- BaTiO3 (film, film 0.1 um thick): static permittivity (lab-measured) 200
- Ta2O5 (amorphous, film, anodic oxide): static permittivity (lab-measured) 27.6
- LiF (Fm-3m, NaCl type): static permittivity (lab-measured) 9.2
- Si3N4 (amorphous, film, LPCVD at 820 C, 34 nm thick): static permittivity (lab-measured) 7
- BaTiO3 (film, at 1 GHz, 300 nm epitaxial film on MgO, end of composition spread, 298 K): static permittivity (lab-measured) 450
- Al2SiO5 (P-1, kyanite, at 1 MHz): static permittivity (lab-measured) 7.8
- RbF (Fm-3m, NaCl structure, 200 K): static permittivity (lab-measured) 6.32
- LiTaO3: static permittivity (lab-measured) 44